Experimental results

In the laboratory, InSb (for Zn) shows a diffusion prefactor D0 of 0.5 cm²/s.
In the laboratory, Pt (for Pt) shows a diffusion prefactor D0 of 0.3 cm²/s.
In the laboratory, ZnTe (for Zn, 1033 to 1133 K) shows a diffusion prefactor D0 of 2.3 cm²/s.
According to lab measurements, Zr (α, for Nb, 1000 to 1100 K) has a diffusion prefactor D0 of 0.19 cm²/s.